{"formula": "Zr4Al3 (P6/mmm, Z)", "source": "measured", "unit cell": "a = 5.43 Å, c = 5.39 Å"}
{"formula": "Na5Fe3F14 (α, monoclinic, 298 K)", "source": "measured", "unit cell": "c = 73.06 Å"}
{"formula": "Cu1.96S (tetragonal)", "source": "measured", "unit cell": "a = 4.01 Å, c = 11.27 Å"}
{"formula": "PrAg0.7Al3.3 (I4/mmm, CaZn2Al2 type)", "source": "measured", "unit cell": "a = 4.3 Å, c = 11.07 Å"}
{"formula": "BN (F-43m, zincblende, 298 K)", "source": "measured", "unit cell": "a = 3.62 Å"}
{"formula": "SrTiO3", "source": "measured", "unit cell": "a = 3.91 Å"}
{"formula": "K8Ge44 (clathrate I)", "source": "measured", "unit cell": "a = 10.67 Å"}
{"formula": "AgZn3 (ε-phase (CuZn3) type)", "source": "measured", "unit cell": "a = 2.83 Å, c = 4.47 Å"}